Values from experiment

By experiment, one obtains for Ti (Im-3m, β (bcc), for Ti) an activation energy of diffusion of 1.4 eV. By experiment, one obtains for GaAs (implanted Mg, for Mg) an activation energy of diffusion of 1.9 eV. Measurements on Zr0.85Ca0.15O1.85 (Fm-3m, fluorite, for Ca, 1823 to 2073 K) yield an activation energy of diffusion of 4.3 eV. Measurements on Ni62Sn38 (P63/mmc, B8_2, for Ni, along c) yield an activation energy of diffusion of 2.2 eV. By experiment, one obtains for Ge (electronically intrinsic, for Ge, 702 to 1177 K) an activation energy of diffusion of 3.1 eV. By experiment, one obtains for Fe (Im-3m, bcc, interstitial diffusion, for C) an activation energy of diffusion of 0.91 eV. Measurements on Fe (Armco iron, 0.02-0.09 wt% C, for C, 1073 to 1373 K) yield an activation energy of diffusion of 1.2 eV. By experiment, one obtains for Si (intrinsic Si, neutral-vacancy component, for P) an activation energy of diffusion of 3.7 eV.